compound, source, melting point [°C]
B4C (hexagonal), measured, 2450
SrZrO3, measured, 2700
"IrSb3 (Im-3, skutterudite, incongruent (peritectic temperature))", measured, 1141
Cu2O, measured, 1234
CaSc2O4, measured, 2200
Bi2B8O15 (congruent), measured, 715
V0.85Ta0.15 (minimum of melting curve), measured, 1825
Co2Si (PbCl2 type), measured, 1332